Experiment gives Au (298 K) a pressure derivative of the bulk modulus of 5.2.
Experiment gives RbCl (6-coordinate) a pressure derivative of the bulk modulus of 5.4.
Experiments find that S has a pressure derivative of the bulk modulus of 6.5.
Experiment gives Al2O3 (α) a pressure derivative of the bulk modulus of 4.
Experiments find that Co2SiO4 (Fd-3m, γ (spinel), isothermal, two-parameter fit, 298 K) has a pressure derivative of the bulk modulus of 3.1.
Experiment gives Na a pressure derivative of the bulk modulus of 3.9.
Experiments find that CaSiO3 (perovskite, isothermal) has a pressure derivative of the bulk modulus of 4.8.
Experiment gives Zn a pressure derivative of the bulk modulus of 6.1.
Experiments find that CaMgSi2O6 (clinopyroxene, adiabatic, uncertainty 1.8) has a pressure derivative of the bulk modulus of 4.5.
Experiment gives SiO2 (quartz, isothermal, 298 K) a pressure derivative of the bulk modulus of 6.3.
Experiment gives ErS (isothermal) a pressure derivative of the bulk modulus of 5.4.
Experiment gives AlSb a pressure derivative of the bulk modulus of 4.6.
Experiment gives Mg1.81Fe0.19SiO4 (Pnma, olivine, natural San Carlos olivine Fo90.5, up to 3 GPa) a pressure derivative of the bulk modulus of 4.6.
Experiments find that KCl0.923Br0.077 (adiabatic) has a pressure derivative of the bulk modulus of 5.4.
Experiments find that KI (Fm-3m, NaCl structure, adiabatic, dB_S/dP, 298 K) has a pressure derivative of the bulk modulus of 5.5.
Experiment gives CaMgSi2O6 (C2/c, diopside, isothermal, 298 K) a pressure derivative of the bulk modulus of 6.8.
Experiment gives SnO2 (adiabatic, 298 K) a pressure derivative of the bulk modulus of 5.1.
Experiments find that InP (F-43m, zincblende) has a pressure derivative of the bulk modulus of 4.6.
Experiment gives SiO2 (quartz, 3rd-order Birch-Murnaghan fit) a pressure derivative of the bulk modulus of 6.
Experiments find that Au (isothermal) has a pressure derivative of the bulk modulus of 6.
Experiments find that Re (P63/mmc, hcp, isothermal, Birch-Murnaghan fit, 298 K) has a pressure derivative of the bulk modulus of 4.3.
Experiment gives GdLiF4 (I41/a) a pressure derivative of the bulk modulus of 5.
Experiments find that AgCl (adiabatic modulus) has a pressure derivative of the bulk modulus of 6.6.
Experiment gives MgSiO3 (Pbca, orthoenstatite, isothermal) a pressure derivative of the bulk modulus of 10.
Experiments find that Ca3Al2Si3O12 (powder, grossular) has a pressure derivative of the bulk modulus of 6.2.
Experiment gives SiO2 (α-quartz, adiabatic bulk modulus, isothermal pressure derivative) a pressure derivative of the bulk modulus of 6.4.
Experiments find that Fe (Im-3m, α (bcc), 300 K) has a pressure derivative of the bulk modulus of 6.
Experiments find that Rb (298 K) has a pressure derivative of the bulk modulus of 3.4.
Experiment gives KI (Fm-3m, rock salt, isothermal, 300 K) a pressure derivative of the bulk modulus of 6.3.
Experiment gives RbI (Fm-3m, rock salt, isothermal, 298 K) a pressure derivative of the bulk modulus of 5.5.
Experiments find that Ge38Sb8I8 (clathrate, isothermal, Murnaghan fit) has a pressure derivative of the bulk modulus of 4.5.
Experiment gives Mg2SiO4 (polycrystal, β, adiabatic, linear fit to 12.5 GPa, 298 K) a pressure derivative of the bulk modulus of 4.2.